Reported measurements

When MgCr2O4 (298 to 773 K) is measured, the linear thermal expansion coefficient is 7.2 10⁻⁶/K.
When B4C (ceramic) is measured, the linear thermal expansion coefficient is 5.8 10⁻⁶/K.